[measured] Pt (fcc, sublimation energy): cohesive energy = 5.77 eV per atom
[measured] Sc2Se3: cohesive energy = 4.91 eV per atom
[measured] Co (heat of sublimation): cohesive energy = 4.4058 eV per atom
[measured] Tb (P63/mmc, α, hcp, 0 K): cohesive energy = 4.1 eV per atom
[measured] Ru (0 K): cohesive energy = 6.615 eV per atom
[measured] VF3: cohesive energy = 5.09 eV per atom
[measured] Sn (Fd-3m, diamond structure): cohesive energy = 3.14 eV per atom
[measured] B (heat of sublimation): cohesive energy = 5.73 eV per atom
[measured] Tl (standard sublimation enthalpy): cohesive energy = 1.88 eV per atom
[measured] Tl (sublimation energy): cohesive energy = 1.8 eV per atom
[measured] NaCl: cohesive energy = 3.4 eV per atom
[measured] BN (tetrahedrally bonded form): cohesive energy = 6.68 eV per atom